Experimental results

MgTiO3 (trigonal, 298 K) | lab-measured | standard entropy 74.6 J/(mol K)
I2 (orthorhombic, 298 K) | lab-measured | standard entropy 116.81 J/(mol K)
Bi (rhombohedral, 298 K) | lab-measured | standard entropy 56.73 J/(mol K)
Ag2S (acanthite, 298.15 K) | lab-measured | standard entropy 144 J/(mol K)
MnCl2(H2O)2 (298 K) | lab-measured | standard entropy 218.8 J/(mol K)
NiB (orthorhombic, 298 K) | lab-measured | standard entropy 28.5 J/(mol K)
La (hexagonal, 298 K) | lab-measured | standard entropy 56.9 J/(mol K)
BaMoO4 (298 K) | lab-measured | standard entropy 144.3 J/(mol K)
HgI2 (298 K) | lab-measured | standard entropy 180 J/(mol K)
FeS (pyrrhotite, 298 K) | lab-measured | standard entropy 60.29 J/(mol K)
BaF2 (cubic) | lab-measured | standard entropy 96 J/(mol K)
SiO2 (quartz, 298 K) | lab-measured | standard entropy 41.8 J/(mol K)
Ca3Al2Si3O12 (grossular, natural sample, about 0.4 wt% impurity oxides, 298 K) | lab-measured | standard entropy 258.77 J/(mol K)
Rh (Fm-3m, fcc, 298 K) | lab-measured | standard entropy 31.556 J/(mol K)
ZrH2 (298 K) | lab-measured | standard entropy 35 J/(mol K)
CaO (298 K) | lab-measured | standard entropy 39.7 J/(mol K)
BeI2 | lab-measured | standard entropy 120.4 J/(mol K)
KOH(H2O)2 | lab-measured | standard entropy 151 J/(mol K)
PbCl2 | lab-measured | standard entropy 136.3 J/(mol K)
Re (hcp, marked uncertain, 298 K) | lab-measured | standard entropy 37.2 J/(mol K)
FeS (P-62c, troilite, 298 K) | lab-measured | standard entropy 60.29 J/(mol K)
Fe2O3 (R-3c, hematite, 298 K) | lab-measured | standard entropy 90 J/(mol K)
KAl2AlSi3O10(OH)2 (muscovite, 298 K) | lab-measured | standard entropy 289 J/(mol K)
MnTe2 (cubic, 298 K) | lab-measured | standard entropy 145 J/(mol K)